Reported measurements

Q: What melting point has been measured for LiH?
A: 960 K.

Task: give the experimental result for CrO2F2.
Answer: melting point 305 K

Q: What melting point has been measured for Pb (cubic)?
A: 600.6 K.

Task: give the experimental result for W5Si3.
Answer: melting point 2590 K

Task: give the experimental result for GeSb4Te7 (reported as congruent).
Answer: melting point 880 K

Task: give the experimental result for Re (P63/mmc, hcp).
Answer: melting point 3458 K

Q: What melting point has been measured for CsCl (Fm-3m, NaCl type)?
A: 918 K.

Q: What melting point has been measured for PbSe (Fm-3m, rock salt)?
A: 1355 K.

Task: give the experimental result for HfF4.
Answer: melting point 1298 K

Q: What melting point has been measured for CdGeP2 (approximate)?
A: 1060 K.

Q: What melting point has been measured for ZrCl4?
A: 710.2 K.

Q: What melting point has been measured for SO2?
A: 197.6 K.

Task: give the experimental result for B (R-3m, β-rhombohedral).
Answer: melting point 2346 K

Task: give the experimental result for PSF2Cl.
Answer: melting point 117.8 K

Q: What melting point has been measured for LiInTe2?
A: 935 K.

Task: give the experimental result for GeO2.
Answer: melting point 1386 K

Task: give the experimental result for P4O10 (II, triple point, 3700 mm Hg).
Answer: melting point 693 K

Q: What melting point has been measured for Yb2O3 (H-type hexagonal, recommended value)?
A: 2708 K.

Q: What melting point has been measured for CaMg2?
A: 1003 K.

Task: give the experimental result for NiO (cubic).
Answer: melting point 2257 K

Q: What melting point has been measured for Zr0.913Y0.087O1.957 (approximate, 8 wt% yttria-stabilized zirconia)?
A: 2873 K.

Task: give the experimental result for ZnAs2 (P21/c, monoclinic).
Answer: melting point 1041 K

Q: What melting point has been measured for Se?
A: 494.15 K.

Task: give the experimental result for ZnLi(PO3)3 (long-chain polyphosphate, incongruent).
Answer: melting point 951 K